Experimental results

formula, source, density [g/cm³]
"Fe0.96Ge0.04 (α solid solution, heat treated at 1000 C)", measured, 7.89
"Na2B4O5(OH)4(H2O)8 (C2/c, borax, X-ray density)", measured, 1.71